Reported measurements

By experiment, one obtains for Y2O3 a unit cell of a = 10.6 Å.
By experiment, one obtains for Cu3AsS4 (enargite) a unit cell of a = 6.47 Å, b = 7.44 Å, c = 6.19 Å.